Values from experiment

In the laboratory, AgPb3MnSb5S12 (uchucchacuaite, orthorhombic) shows a unit cell of b = 19.46 Å.